[lab-measured] As2S3 (orpiment, 298.15 K): formation enthalpy = -91.6 kJ/mol
[lab-measured] Ca2SiO4 (orthorhombic): formation enthalpy = -2318 kJ/mol
[lab-measured] Ni0.5Pt0.5 (298 K): formation enthalpy = -9.263 kJ/mol
[lab-measured] LiBF4 (298 K): formation enthalpy = -1876 kJ/mol
[lab-measured] NH4HCO3: formation enthalpy = -852 kJ/mol
[lab-measured] NiSi (orthorhombic, 298 K): formation enthalpy = -89.5 kJ/mol
[lab-measured] SiO2 (low tridymite, 298 K): formation enthalpy = -907.8 kJ/mol
[lab-measured] CeOCl (298 K): formation enthalpy = -1004 kJ/mol
[lab-measured] CaMgSi2O6 (C2/c, diopside, assessed for consistency with phase equilibria, 298 K): formation enthalpy = -3200.6 kJ/mol
[lab-measured] Ni(NO3)2(H2O)6: formation enthalpy = -2224 kJ/mol
[lab-measured] Cu3Se2 (mean of direct synthesis calorimetry and electrochemical cell results, 298.15 K): formation enthalpy = -96.8 kJ/mol
[lab-measured] SiC (cubic, 298 K): formation enthalpy = -65.3 kJ/mol
[lab-measured] ErI3 (hexagonal): formation enthalpy = -586 kJ/mol
[lab-measured] C (Fd-3m, diamond, 298.15 K): formation enthalpy = 1.897 kJ/mol
[lab-measured] Dy2O3 (Ia-3, C-type, 298 K): formation enthalpy = -1869.4 kJ/mol
[lab-measured] Cs2NpBr6 (298.15 K): formation enthalpy = -1682.3 kJ/mol
[lab-measured] AlAs (F-43m, zincblende, 300 K): formation enthalpy = -116.3 kJ/mol
[lab-measured] ZrO2: formation enthalpy = -1080 kJ/mol
[lab-measured] ZnTe: formation enthalpy = -117.57 kJ/mol
[lab-measured] AsI3 (298 K): formation enthalpy = -58.2 kJ/mol
[lab-measured] HfBr4 (cubic, 298 K): formation enthalpy = -766.1 kJ/mol
[lab-measured] CaC2 (α, 298 K): formation enthalpy = -62.8 kJ/mol
[lab-measured] AgTlTe (298 K): formation enthalpy = -62.8 kJ/mol
[lab-measured] Mg2Al4Si5O18 (cordierite, 298.15 K): formation enthalpy = -9158.7 kJ/mol